Values from experiment

In the laboratory, Al (average value, isotropic, 298 K) shows a Young's modulus of 70 GPa.

According to lab measurements, Tm (P63/mmc, hcp) has a Young's modulus of 76 GPa.